Measured properties

| compound | formation enthalpy [kJ/mol], measured |
|---|---|
| GeI4 (298 K) | -142 |
| NaNH4HPO4(H2O)4 (298 K) | -2850 |
| Nd2(SeO4)3(H2O)5 (298.15 K) | -4520 |
| AgO | -12 |
| Na3Co(NO2)6 (298 K) | -1420 |
| Er(OH)3 (P63/m, D0_19 type, 298 K) | -1420 |
| Cs3CrO4 | -1540 |
| SbCl3 (298 K) | -382 |
| Ti5Si3 (298 K) | -580 |
| NiSO4 (orthorhombic, 298 K) | -873 |
| Mo3C2 | -64 |
| TiCl2 (P-3m1, CdI2 type) | -477 |
| Ag2CO3 (298 K) | -506 |
| CaAl2SiO6 (pyroxene, 298 K) | -3290 |
| ZnAl2O4 (cubic) | -2070 |
| KIO3 (298 K) | -510 |
| CdCO3 (hexagonal, 298 K) | -752 |
| Cs2Re2Br8 (from heat of oxidation in aqueous bromate) | -1170 |
| CaCl2(H2O)2 (298 K) | -1400 |
| PdO | -112 |
| Al3Ni (Pnma) | -151 |
| K2HPO4 (298 K) | -1780 |
| SiI4 (298 K) | -199 |
| CaAl2Si2O8 (anorthite, 298 K) | -4220 |
| Li4Pb (γ) | -176 |
| MnO (298 K) | -385 |
| RbH | -56 |
| Mn5N2 (298 K) | -231 |
| AlBr3 (298 K) | -531 |
| KAlSi2O6 (leucite) | -2940 |
| S (β (monoclinic), relative to α (orthorhombic) sulfur, 298.15 K) | 0.33 |
| H2SiO3 (298 K) | -1180 |